Values from experiment

Task: give the experimental result for ZnSe (acceptor, for Li).
Answer: defect level above the valence band 114 meV

Q: What defect level above the valence band has been measured for GaN (P63mc, wurtzite, acceptor, N site (tentative), B-band, for Zn)?
A: 650 meV.

Q: What defect level above the valence band has been measured for Si (acceptor, approximate value, for B)?
A: 45 meV.

Task: give the experimental result for Ge (acceptor, substitutional, at liquid-helium temperature, for B).
Answer: defect level above the valence band 11 meV

Q: What defect level above the valence band has been measured for Si (acceptor, thermal ionisation energy, for Al)?
A: 67 meV.

Task: give the experimental result for SiC (4H, acceptor, average, for B).
Answer: defect level above the valence band 330 meV

Task: give the experimental result for GaAs (acceptor, for Mg, 20 K).
Answer: defect level above the valence band 29 meV

Q: What defect level above the valence band has been measured for CdTe (acceptor, substitutional on Cd site, for Cu)?
A: 146 meV.

Q: What defect level above the valence band has been measured for GaP (acceptor, Ga site, low concentration, for Be)?
A: 57 meV.

Task: give the experimental result for Si (acceptor, for Tl).
Answer: defect level above the valence band 250 meV

Task: give the experimental result for Ge (acceptor, ground state of split 1s level, for H-C complex).
Answer: defect level above the valence band 12 meV

Task: give the experimental result for In0.14Ga0.86N (film, acceptor, thermal activation energy, for Mg).
Answer: defect level above the valence band 82 meV

Q: What defect level above the valence band has been measured for In0.53Ga0.47As (acceptor, for Fe)?
A: 460 meV.

Task: give the experimental result for GaN (P63mc, wurtzite, acceptor, typical activation energy, for Mg, 300 K).
Answer: defect level above the valence band 150 meV

Task: give the experimental result for GaAs (zinc blende, acceptor, Ga site, neutral acceptor hole binding energy, for Mn).
Answer: defect level above the valence band 112 meV

Task: give the experimental result for Ge (acceptor, for Ga).
Answer: defect level above the valence band 11 meV

Q: What defect level above the valence band has been measured for Si (acceptor, 0/-, substitutional, for Ga)?
A: 71 meV.

Task: give the experimental result for Al0.075Ga0.925N (film, acceptor, activation energy, for Mg).
Answer: defect level above the valence band 180 meV

Task: give the experimental result for InSb (acceptor, Sb site, for Ge).
Answer: defect level above the valence band 9.2 meV

Q: What defect level above the valence band has been measured for ZnS (acceptor, for P)?
A: 550 meV.

Q: What defect level above the valence band has been measured for GaN (P63mc, wurtzite, acceptor, doubly negative Zn on N site (tentative), D-band, for Zn)?
A: 1420 meV.

Task: give the experimental result for SiC (F-43m, 3C, shallow acceptor, for Al).
Answer: defect level above the valence band 260 meV

Task: give the experimental result for Ge (acceptor, ionization energy, for Ga).
Answer: defect level above the valence band 11 meV

Task: give the experimental result for TiO2 (acceptor, N 2p states, for N).
Answer: defect level above the valence band 750 meV